Measured properties

As measured, Zn3Fe2(SeO3)6 (monoclinic) is found to have a unit cell of a = 12.491 Å, b = 8.331 Å, c = 7.696 Å.